Some typical values of the band gap are 3.61 eV for SrCdSiS₄ and 0 eV for palladium silicide.